composition, source, static permittivity
GaP (300 K), experimental, 11.2